Experimental results

According to lab measurements, Y2O3 (rare earth C) has a unit cell of a = 10.6 Å.

According to lab measurements, Na3AlF6 (monoclinic) has a unit cell of b = 5.62 Å, c = 7.82 Å.